Experimental results

[experimental] MgO (for Ni): activation energy of diffusion = 202 kJ/mol
[experimental] Pt80Co20 (near-surface region, from fit of segregation kinetics, for Co, along [111]): activation energy of diffusion = 327 kJ/mol
[experimental] Al2O3 (polycrystal, for Nb, 1473 to 1773 K): activation energy of diffusion = 437 kJ/mol
[experimental] Ni (polycrystal, for Cr, 1223 to 1473 K): activation energy of diffusion = 292 kJ/mol
[experimental] Pd (for Pd, 1323 to 1723 K): activation energy of diffusion = 266 kJ/mol
[experimental] Ti0.95U0.05 (γ, chemical interdiffusion, for Ti-U, 1223 to 1348 K): activation energy of diffusion = 126 kJ/mol
[experimental] Co (for Mn, 1424 to 1519 K): activation energy of diffusion = 218 kJ/mol
[experimental] Fe0.947V0.053 (polycrystal, for Fe, 1173 to 1466 K): activation energy of diffusion = 240 kJ/mol
[experimental] Au (Fm-3m, fcc, for H): activation energy of diffusion = 24 kJ/mol
[experimental] W0.933Re0.067 (for C): activation energy of diffusion = 151 kJ/mol
[experimental] Fe (bcc, for N): activation energy of diffusion = 77 kJ/mol
[experimental] Si (for Tl): activation energy of diffusion = 377 kJ/mol
[experimental] Fe2O3 (for Fe, 1203 to 1543 K): activation energy of diffusion = 469 kJ/mol
[experimental] Ni (chemical diffusion, 0-0.9 at% Ti, for Ti, 1373 to 1573 K): activation energy of diffusion = 257 kJ/mol
[experimental] Ti (polycrystal, for Ti, 1223 to 1784 K): activation energy of diffusion = 131 kJ/mol
[experimental] Mg (for In, along c, 747 to 906 K): activation energy of diffusion = 143 kJ/mol
[experimental] Cu (for Ag, 1053 to 1353 K): activation energy of diffusion = 195 kJ/mol
[experimental] Fe (for C, 1073 to 1673 K): activation energy of diffusion = 142 kJ/mol
[experimental] Nb0.25Ti0.75 (polycrystal, for U, 1173 to 1673 K): activation energy of diffusion = 226 kJ/mol
[experimental] Ag (for Ag, 943 to 1213 K): activation energy of diffusion = 190 kJ/mol
[experimental] Ta (for Ta): activation energy of diffusion = 413 kJ/mol
[experimental] ZnO (for Zn, 1173 to 1298 K): activation energy of diffusion = 306 kJ/mol
[experimental] (ZrO2)0.905(Y2O3)0.095 (lower-temperature slow component, 18O2 exchange gas, for O): activation energy of diffusion = 114 kJ/mol
[experimental] NaCl (rock salt, for Na): activation energy of diffusion = 151 kJ/mol
[experimental] Cu (polycrystal, for Rh, 1023 to 1348 K): activation energy of diffusion = 243 kJ/mol
[experimental] Th (α, for Th, 1373 to 1673 K): activation energy of diffusion = 347 kJ/mol
[experimental] Fe (α (bcc), interstitial diffusion, for C): activation energy of diffusion = 84 kJ/mol
[experimental] Cu6Sn5 (η, tracer, bulk, for Sn): activation energy of diffusion = 85 kJ/mol
[experimental] Nb (for Nb, 1150 to 2700 K): activation energy of diffusion = 402 kJ/mol
[experimental] Al0.420Fe0.580 (polycrystal, for Co): activation energy of diffusion = 297 kJ/mol
[experimental] Li (polycrystal, first term of two-exponential fit, for Li, 227 to 451 K): activation energy of diffusion = 54 kJ/mol
[experimental] InSb (for Fe, 700 to 780 K): activation energy of diffusion = 24 kJ/mol